{"formula": "Nb (film, 10 nm thick wire array, disordered film)", "source": "experimental", "superconducting temperature [K]": 5.66}
{"formula": "RhBe2", "source": "experimental", "superconducting temperature [K]": 1.37}
{"formula": "Rb3C60", "source": "experimental", "superconducting temperature [K]": 30.5}
{"formula": "Gd1.4Ce0.6RuSr2Cu2O10 (oxygen deficient, O10-delta)", "source": "experimental", "superconducting temperature [K]": 42}
{"formula": "AgMo6S8 (Chevrel phase)", "source": "experimental", "superconducting temperature [K]": 6.96}
{"formula": "NiZr2 (I4/mcm, Al2Cu type)", "source": "experimental", "superconducting temperature [K]": 1.52}
{"formula": "Mo0.3053Re0.3053Ru0.3053Pd0.042Pt0.042 (P63/mmc, hcp)", "source": "experimental", "superconducting temperature [K]": 8.17}
{"formula": "La1.9Ba0.1CuO4 (polycrystal, 50% resistive transition, zero field)", "source": "experimental", "superconducting temperature [K]": 27}
{"formula": "Nb3Ge (Pm-3n, A15, near ideal stoichiometry)", "source": "experimental", "superconducting temperature [K]": 23.2}
{"formula": "Pd30Zr70 (amorphous, metallic glass)", "source": "experimental", "superconducting temperature [K]": 2.7}
{"formula": "Mo (Im-3m, bcc)", "source": "experimental", "superconducting temperature [K]": 0.94}
{"formula": "Tl2Ba2CuO6 (Tl-2201, overdoped)", "source": "experimental", "superconducting temperature [K]": 80}
{"formula": "Al3Mg2 (cubic)", "source": "experimental", "superconducting temperature [K]": 0.84}
{"formula": "Ti0.2225Zr0.2225Nb0.2225Ta0.2225V0.11 (Im-3m, film, bcc)", "source": "experimental", "superconducting temperature [K]": 6}
{"formula": "YBa2Cu3O6.40 (midpoint, as quenched, Cu-O chains disordered, p = 0.060 per CuO2)", "source": "experimental", "superconducting temperature [K]": 15.7}
{"formula": "Ta0.335Nb0.335Y0.074Mo0.036Zr0.11Ti0.11 (Im-3m, bcc)", "source": "experimental", "superconducting temperature [K]": 7.6}
{"formula": "Be22Re (complex cubic)", "source": "experimental", "superconducting temperature [K]": 9.65}
{"formula": "Ta0.335Nb0.335Hf0.33 (bcc)", "source": "experimental", "superconducting temperature [K]": 7.3}
{"formula": "Al (film, 8400 Å getter-sputtered film, deposited at -195 C)", "source": "experimental", "superconducting temperature [K]": 1.52}
{"formula": "OsTa", "source": "experimental", "superconducting temperature [K]": 1.95}
{"formula": "Nd1.85Ce0.15CuO4 (x about 0.15)", "source": "experimental", "superconducting temperature [K]": 24}
{"formula": "Pb (zero field)", "source": "experimental", "superconducting temperature [K]": 7.19}
{"formula": "YBa2Cu3O6.73", "source": "experimental", "superconducting temperature [K]": 69}
{"formula": "SmFeAsO0.8H0.2 (1111-type)", "source": "experimental", "superconducting temperature [K]": 55}